The conduction band of NaEr(MoO₄)₂ lies about 3.69 eV above its valence band. What is the band gap of zinc tantalate (ZnTa₂O₆)? It is around 4.36 eV.